| compound | defect level above the valence band [meV], experimental |
|---|---|
| Si (acceptor, ionization energy, for Al) | 68.5 |
| CuInSe2 (film, acceptor, slightly Cu-rich film, for In vacancy) | 40 |
| GaAs (acceptor binding energy, for C) | 26 |
| CdTe (shallow acceptor, Cd site, for Li) | 58 |